{"formula": "NaCl (Fm-3m, NaCl type)", "source": "measured", "elastic constant C44 [GPa]": 12.65}
{"formula": "GaP (F-43m, zincblende)", "source": "measured", "elastic constant C44 [GPa]": 71.6}
{"formula": "Ag0.9808Cd0.0192 (298 K)", "source": "measured", "elastic constant C44 [GPa]": 45.9}
{"formula": "MnO (cubic, 298 K)", "source": "measured", "elastic constant C44 [GPa]": 79}
{"formula": "LiCl (Fm-3m, B1, adiabatic, 298 K)", "source": "measured", "elastic constant C44 [GPa]": 24.95}
{"formula": "LiH (adiabatic, 77 K)", "source": "measured", "elastic constant C44 [GPa]": 47.2}
{"formula": "NaCl (Fm-3m, rock-salt, 298 K)", "source": "measured", "elastic constant C44 [GPa]": 13}
{"formula": "NaClO3", "source": "measured", "elastic constant C44 [GPa]": 12}
{"formula": "CoSO4(H2O)7 (monoclinic, unique axis along z)", "source": "measured", "elastic constant C44 [GPa]": 6}
{"formula": "Fe (Im-3m, bcc, 298 K)", "source": "measured", "elastic constant C44 [GPa]": 112}
{"formula": "GaSb (F-43m, zinc blende)", "source": "measured", "elastic constant C44 [GPa]": 44.4}
{"formula": "Pd (80 K)", "source": "measured", "elastic constant C44 [GPa]": 70.23}